Measured properties

- CrSi2 (hexagonal): unit cell (experimental) a = 4.42 Å, c = 6.35 Å
- Ca12Al14O33 (approximately cubic cell): unit cell (experimental) a = 11.99 Å